[experimental] SiO2 (amorphous, at 9569 nm, vitreous silica, at 1045 cm-1, peak of n in Si-O-Si stretch band): refractive index = 3.2
[experimental] CaCO3 (aragonite, orientation-averaged, visible, relative to air): refractive index = 1.6
[experimental] AgCl (at 3000 nm): refractive index = 2
[experimental] Na3Mn(PO4)(CO3) (at 589 nm, sidorenkite, middle principal value): refractive index = 1.6
[experimental] HIO3 (at 1064 nm, α, least principal value): refractive index = 1.8
[experimental] NaClO3 (at 589 nm, 298 K): refractive index = 1.5
[experimental] BiF3 (film, at 1000 nm, evaporated film): refractive index = 1.7
[experimental] Ni (at 3.136 nm): refractive index = 0.99
[experimental] KBr (at 4000 nm): refractive index = 1.5
[experimental] CaC2O4(H2O) (P21/c, at 589 nm, whewellite, least principal value): refractive index = 1.5
[experimental] MoS2 (P63/mmc, 2H, long-wavelength limit, n-type, in the basal plane, 77 K): refractive index = 4.5
[experimental] K2CuCl4(H2O)2 (P42/mnm, at 589 nm, mitscherlichite, in the basal plane): refractive index = 1.6
[experimental] In (at 1050 nm, 298 K): refractive index = 1.8
[experimental] CaZn2(AsO4)2(H2O) (C2/c, at 589 nm, prosperite, middle principal value): refractive index = 1.7
[experimental] KB5O8(H2O)4 (at 390 nm, along a, 298 K): refractive index = 1.5
[experimental] Ca2SiO4 (at 589 nm, γ, least principal value): refractive index = 1.6